BiPd₂ is metallic, so its band gap is 0 eV.

PdP₂ possesses a band gap of approximately 0.65 eV.